composition, source, vacancy formation energy [eV]
"Kr (solid, enthalpy)", measured, 0.077
Pt (fcc), measured, 1.49
Cu, measured, 1.3
Al (approximate value), measured, 0.7
"TiAl (γ, for Ti)", measured, 1.41
Au (polycrystal), measured, 0.96
Ag (monovacancy), measured, 1.13
"Cu (fcc, monovacancy)", measured, 1.24
Fe3Al (for Fe), measured, 1.2
"Au (monovacancy, trapping model with divacancies and detrapping)", measured, 0.96
"Au (Fm-3m, fcc, monovacancy, from mono- and divacancy analysis of self-diffusion)", measured, 0.97
"Ag (Fm-3m, fcc)", measured, 0.99
"Mg (hcp, for Mg)", measured, 0.79
Ta, measured, 2.9
Fe (α (bcc)), measured, 1.6
"PbTe (Te-rich p-type, singly charged Pb vacancy, for Pb)", measured, 0.32
"WO3 (doubly ionised vacancy, oxygen released as 1/2 O2 gas, for O)", measured, 3
"SrTiO3 (doubly ionised vacancy, oxygen released as 1/2 O2 gas, for O)", measured, 6
Ni3Al (for Ni), measured, 1.6
"KCl (single cation vacancy, for K, 523 to 623 K)", measured, 0.7
"W (bcc, for W)", measured, 3.5
Cu (for Cu), measured, 1.29
Mg, measured, 0.79
"Fe (Im-3m, α (bcc))", measured, 1.6